Laboratory data

Task: give the experimental result for Ta2O5 (film, anodic oxide film).
Answer: static permittivity 21.2